Reported measurements

compound, source, refractive index
Be3Al2(SiO3)6 (at 589 nm), measured, 1.58
"Al4(OH)8Si4O10 (Cc, at 589 nm, kaolinite, greatest principal value)", measured, 1.566
"LiI (at 470 nm, Eu-activated)", measured, 1.96
"Na6Mg(B6O7(OH)6)4(H2O)10 (P21/c, at 589 nm, rivadavite, greatest principal value)", measured, 1.497
"LiNbO3 (at 632.8 nm, stoichiometric composition, along c, 298 K)", measured, 2.2005
"Y3Al5O12 (Ia-3d, at 1380 nm, garnet, lightly Cr4+-doped)", measured, 1.81
"PbO (yellow orthorhombic, middle principal value)", measured, 2.61
"CaMgB6O8(OH)6(H2O)8 (at 589 nm, inderborite, greatest principal value)", measured, 1.54
"CaSO4 (at 589 nm, anhydrite)", measured, 1.569
"NaLiZrSi6O15 (at 589 nm, zektzerite, middle principal value)", measured, 1.584
"KClO3 (at 589 nm, monoclinic, least principal value)", measured, 1.408
Sb (at 488 nm), measured, 2.5